Laboratory data

formula, source, cohesive energy [kcal/mol]
Al (heat of sublimation at melting point), experimental, 78
Hf (heat of atomization), experimental, 160
"B (enthalpy of sublimation at 298 K, 298 K)", experimental, 132
Ga, experimental, 65